The bandgap of yttrium manganite (1.28 eV) is narrower than that of Li₂MnSnSe₄ (2.03 eV).